Reported measurements

Researchers measured Ca3Cr2(SiO4)3 (Ia-3d, uvarovite (garnet)) and found that its transverse speed of sound is 4.89 km/s.
Researchers measured FeBO3 (approximate, polarised parallel to in-plane magnetic field, along c) and found that its transverse speed of sound is 4.8 km/s.
Researchers measured (Fe0.85Mn0.15)3Al2Si3O12 (Ia-3d, garnet, Hill average from single-crystal constants, 298 K) and found that its transverse speed of sound is 4.75 km/s.
When MgO (particle motion along [001], along [1-10], 296 K) is measured, the transverse speed of sound is 6.5961 km/s.